By experiment, one obtains for Pb (commercial purity, typical value, 298 K) a thermal conductivity of 0.35 W/(cm K). By experiment, one obtains for Si (Fd-3m, diamond, 77 K) a thermal conductivity of 15 W/(cm K). By experiment, one obtains for Ca0.19Ba0.81TiO3 (specimen density 5.28 g/cm3, 373.2 K) a thermal conductivity of 0.0315 W/(cm K). Measurements on Y3Al5O12 (garnet, Nd-doped, 300 K) yield a thermal conductivity of 0.11 W/(cm K). Measurements on Al2O3 (R-3c, ceramic, α (corundum)) yield a thermal conductivity of 0.27 W/(cm K). By experiment, one obtains for MgAl7O11.5 (Fd-3m, spinel, 80.49 K) a thermal conductivity of 0.585 W/(cm K). By experiment, one obtains for Al (70 K) a thermal conductivity of 5 W/(cm K). Measurements on TiSi (polycrystal, 1773 K) yield a thermal conductivity of 0.167 W/(cm K). Measurements on Mg (hexagonal) yield a thermal conductivity of 1.54 W/(cm K). Measurements on TaC (Fm-3m, fcc B1, 298 K) yield a thermal conductivity of 0.22 W/(cm K). By experiment, one obtains for Al2O3 (ceramic, 3-7% porosity, 1673 K) a thermal conductivity of 0.05 W/(cm K). Measurements on Co0.46Zn0.23Fe2.31O4 (formula from metal weight percentages, zero field, along [5-34], 4.36 K) yield a thermal conductivity of 0.00203 W/(cm K). By experiment, one obtains for Cu a thermal conductivity of 4.24 W/(cm K). By experiment, one obtains for BeO (sample density 2.86 g/cm3) a thermal conductivity of 2.09 W/(cm K). Measurements on Al2O3 (ceramic, 300 K) yield a thermal conductivity of 0.17 W/(cm K). Measurements on Hf (polycrystal, provisional value, 273.2 K) yield a thermal conductivity of 0.233 W/(cm K).